formula & method & Young's modulus [GPa] \\
\hline
Nb (bcc) & experiment & 107.87 \\
MoSi2 (ceramic, about 5% porosity) & experiment & 406.9 \\
AlCrMoSiTiN5 (film, nominal equimolar metals) & experiment & 325 \\
Fe (polycrystal, annealed) & experiment & 200 \\
Si (polycrystal, indentation modulus, bulk Siemens polysilicon) & experiment & 157 \\
Si (cubic, 298 K) & experiment & 161.61 \\
La2CuO4 (ceramic, corrected to zero porosity) & experiment & 152 \\
SiO2 (amorphous, synthetic silica glass) & experiment & 70 \\
SiC (ceramic, commercial armor ceramic, density 3.22 g/cm3) & experiment & 453 \\
Cd (minimum over directions, along c) & experiment & 28.24 \\
Ti0.512Al0.483Cr0.005 (TiAl alloy with 0.5% Cr) & experiment & 175 \\
Au (annealed, 298 K) & experiment & 82.7 \\
Nb (bcc) & experiment & 103.4 \\
WSe2 (suspended flake, 6 layers, in the basal plane) & experiment & 166.3 \\
GaP & experiment & 140 \\
ZrH0.72 (1000 K) & experiment & 40 \\
W (bcc, 773 K) & experiment & 378.9 \\
BeO (ceramic, ceramic of density 2.80 g/cm3) & experiment & 294 \\
Al2O3 & experiment & 344.5 \\
Si3N4 (ceramic, hot pressed) & experiment & 304 \\
Al (film, sputtered) & experiment & 82 \\
Rh (fcc, sample of hardness 135 HB) & experiment & 380 \\
Cu (derived from single-crystal elastic compliances, along [100]) & experiment & 66.7 \\
Fe86P14 (amorphous, at magnetic saturation) & experiment & 130 \\